Measured properties

compound, source, density [g/cm³]
AlCl3 (hexagonal), lab-measured, 2.5
"Na2Sr2Al2(PO4)F9 (P21/c, boggildite)", lab-measured, 3.7
"CdIn2Se4 (P-42m, α)", lab-measured, 5.5
KH (298 K), lab-measured, 1.4
"Ge4S6Br4 (triclinic, calculated from X-ray cell)", lab-measured, 3.4
"MoNiP (P-62m, ordered Fe2P (C22) type, measured density)", lab-measured, 8.3
In (initial density of shock-compression samples), lab-measured, 7.3
"ZrB2 (P6/mmm, AlB2 type, X-ray density)", lab-measured, 6.1
"Mg(UO2)2(SiO3OH)2(H2O)5 (sklodowskite, monoclinic)", lab-measured, 3.5
Pt0.664Rh0.239Ru0.097 (298 K), lab-measured, 19
Nd2Ni3(NO3)12(H2O)24, lab-measured, 2.2
"CaO (Fm-3m, lime, X-ray density from cell volume)", lab-measured, 3.3
"NaCl (Fm-3m, halite, specific gravity of natural mineral)", lab-measured, 2.2
"SiO2 (low quartz (trigonal, called β in source))", lab-measured, 2.6
"C (graphite, 293 K)", lab-measured, 2.3
"PdBr2 (P21/c, monoclinic P2_1/c)", lab-measured, 5.3